PbNb2O6 (ceramic, orthorhombic, 81% dense) by measurement -> ferroelectric Curie temperature 517 °C
Pb0.5Ba0.5Nb2O6 (tungsten bronze, near this composition) by measurement -> ferroelectric Curie temperature 250 °C
BaTi0.89Sn0.11O3 by measurement -> ferroelectric Curie temperature 40 °C
KTa0.68Nb0.32O3 by measurement -> ferroelectric Curie temperature -24 °C
LiNbO3 (lithium niobate type, approximate; depends strongly on Li stoichiometry) by measurement -> ferroelectric Curie temperature 1200 °C
LiNbO3 (approximate) by measurement -> ferroelectric Curie temperature 1150 °C
Bi0.34Pb0.66Sc0.34Ti0.66O3 (film, perovskite, (100)-oriented sol-gel film) by measurement -> ferroelectric Curie temperature 435 °C
Ba0.9Sr0.1TiO3 by measurement -> ferroelectric Curie temperature 85 °C
PbZr0.95Ti0.05O3 (film, 350 nm thick film) by measurement -> ferroelectric Curie temperature 222 °C
BaTiO3 (ceramic, 0.5 wt% Er additive) by measurement -> ferroelectric Curie temperature 128 °C
BaTiO3 (ceramic, high-purity, approximate) by measurement -> ferroelectric Curie temperature 130 °C
PbTiO3 (ceramic, with 1% MnO2 added) by measurement -> ferroelectric Curie temperature 520 °C
Pb(Zr0.975Ti0.025)O3 (ceramic, doped with 1 wt% Nb2O5) by measurement -> ferroelectric Curie temperature 215 °C
Pb0.875Sr0.125Zr0.53Ti0.47O3 (ceramic) by measurement -> ferroelectric Curie temperature 290 °C
BiFeO3 (rhombohedral perovskite, approximate) by measurement -> ferroelectric Curie temperature 830 °C
H2(UO2)2(AsO4)2(H2O)8 (transition to antiferroelectric phase II) by measurement -> ferroelectric Curie temperature -20 °C
Ba0.9925Er0.0075TiO3 (P4mm, ceramic, tetragonal perovskite) by measurement -> ferroelectric Curie temperature 120 °C
Pb(Zr0.49Ti0.51)0.94Mn0.021Sb0.016Dy0.010W0.013O3 (P4mm, ceramic, tetragonal perovskite, at 1 kHz, heating) by measurement -> ferroelectric Curie temperature 290 °C
Pb3MgNb2O9 (perovskite) by measurement -> ferroelectric Curie temperature -15 °C
(Pb(In0.5Nb0.5)O3)0.63(PbTiO3)0.37 (perovskite, approximate value, at morphotropic phase boundary composition) by measurement -> ferroelectric Curie temperature 320 °C
K0.5Na0.5Nb0.85Ta0.15O3 (ceramic, perovskite, textured, F001 99%) by measurement -> ferroelectric Curie temperature 322 °C
LiNbO3 (doped with 5.24 mol% Mg, congruent Li/Nb 0.946) by measurement -> ferroelectric Curie temperature 1208 °C
LiTaO3 (R3c, near-stoichiometric composition) by measurement -> ferroelectric Curie temperature 695 °C
Pb(Mg0.33Nb0.67)O3 by measurement -> ferroelectric Curie temperature -8 °C